Researchers measured AlN (P63mc, wurtzite, reported as isotropic, 298 K) and found that its linear thermal expansion coefficient is 2.56 10⁻⁶/K.
Researchers measured LaNiO3 (oxygen-nonstoichiometric (3-δ), may include chemical expansion, 298 to 1073 K) and found that its linear thermal expansion coefficient is 12.3 10⁻⁶/K.
When CaSO4(H2O)2 (gypsum, along principal axis 1, 313 K) is measured, the linear thermal expansion coefficient is 1.6 10⁻⁶/K.
Researchers measured Sn (I41/amd, β, along c, 300 K) and found that its linear thermal expansion coefficient is 32 10⁻⁶/K.
Researchers measured BaFe12O19 (P63/mmc, magnetoplumbite, in the basal plane, 293 K) and found that its linear thermal expansion coefficient is 7 10⁻⁶/K.
Researchers measured HfC (293 to 1273 K) and found that its linear thermal expansion coefficient is 6.6 10⁻⁶/K.
When La0.8Sr0.2FeO3 (perovskite, temperature range not clearly stated) is measured, the linear thermal expansion coefficient is 12.2 10⁻⁶/K.
When Ca (α, 153 to 173 K) is measured, the linear thermal expansion coefficient is 19.3 10⁻⁶/K.
When Sc (along c, 298 K) is measured, the linear thermal expansion coefficient is 15.68 10⁻⁶/K.
Researchers measured GdVO4 (I41/amd, zircon, along a, 298 to 813 K) and found that its linear thermal expansion coefficient is 2.16 10⁻⁶/K.
Researchers measured Ti (α, 293 to 673 K) and found that its linear thermal expansion coefficient is 9.7 10⁻⁶/K.
When SiC (4H, n-type) is measured, the linear thermal expansion coefficient is 4.67 10⁻⁶/K.
When Zr (P63/mmc, hcp) is measured, the linear thermal expansion coefficient is 5 10⁻⁶/K.
Researchers measured Cs (293 K) and found that its linear thermal expansion coefficient is 98.9 10⁻⁶/K.
Researchers measured InSb (F-43m, zincblende, 300 K) and found that its linear thermal expansion coefficient is 5.37 10⁻⁶/K.
When CoFe2O4 (spinel, mean value) is measured, the linear thermal expansion coefficient is 12.1 10⁻⁶/K.
Researchers measured Mg (polycrystal, cast and hot extruded) and found that its linear thermal expansion coefficient is 28.73 10⁻⁶/K.
Researchers measured Al2O3 (ceramic, 99% alumina, 298 to 773 K) and found that its linear thermal expansion coefficient is 7.4 10⁻⁶/K.
When SiO2 (amorphous, silica glass, 293 K) is measured, the linear thermal expansion coefficient is 0.43 10⁻⁶/K.
When SiO2 (amorphous, film, ion-beam sputtered, as deposited) is measured, the linear thermal expansion coefficient is 0.678 10⁻⁶/K.
When Na3K(AlSiO4)4 (nepheline) is measured, the linear thermal expansion coefficient is 12 10⁻⁶/K.
Researchers measured Y2O3 and found that its linear thermal expansion coefficient is 8.1 10⁻⁶/K.
Researchers measured TiC (mean from room temperature to an upper limit between 540 and 980 C) and found that its linear thermal expansion coefficient is 7.38 10⁻⁶/K.
When Ti (1074 K) is measured, the linear thermal expansion coefficient is 9.82 10⁻⁶/K.